Laboratory data

composition	Debye temperature (measured) [K]
La (low-temperature limit, normal state, calorimetric)	132
FeCr2O4 (spinel, from single-crystal elastic constants, apparently counted per formula unit rather than per atom, elastic)	371
C (graphite, low-temperature limit, calorimetric)	391
KCl (from high-temperature sound velocities, elastic, 700 K)	204
TaB2	545
In (approximate value)	129
HfNi2Al (Heusler)	287
K	90.6
Al (calorimetric)	385
As (Debye fit near T = 0.3 theta, calorimetric)	275
Cu2O (cuprite, low-temperature limit)	185
Hf (calorimetric)	195